Laboratory data

compound	heat capacity (lab-measured) [J/(mol K)]
MnS (alabandite, 298 K)	49.96
Ca(OH)2 (portlandite, 298 K)	87.51
As (291 K)	25.8
ZrO2 (293 K)	55.5
SiC (beta, CVD, 298 K)	29.4
ZnS	48.8
Sn (I41/amd, β, 293 K)	26.4
CsCl (cubic)	52.46
SiO2 (amorphous, 298 K)	45.3
V (298 K)	24.48
Fe (mean over 0-100 C, 273 to 373 K)	25.2
Fe	25
Al2SiO5 (sillimanite, 298 K)	121.93
Na (293 K)	28.4
Fe (bcc, 293 K)	25.7
W (interpolated between 273 and 373 K, 300 K)	24.71